In the laboratory, Nb0.85Mo0.15 (bcc) shows a superconducting temperature of 5.85 K. In the laboratory, Ta shows a superconducting temperature of 4.483 K. In the laboratory, LuBa2Cu3O7 (film, epitaxial on LaAlO3, oxygen content 7-delta, highest achieved) shows a superconducting temperature of 89 K. In the laboratory, Bi2Sr2CaCu2O8 (ceramic) shows a superconducting temperature of 86.4 K. In the laboratory, Nb3Sn (Pm-3n, A15, ordered, before irradiation) shows a superconducting temperature of 18 K. According to lab measurements, Gd0.2Sm0.2Nd0.2Eu0.2Y0.2Ba2Cu3O7 (film, chemical solution deposited, oxygen content 7-δ) has a superconducting temperature of 90.4 K. In the laboratory, Tl2Ba2CaCu2O8 (powder, O8-delta, as prepared) shows a superconducting temperature of 101 K. In the laboratory, Li1.1Ti1.9O3.95 (Fd-3m, spinel) shows a superconducting temperature of 9.6 K.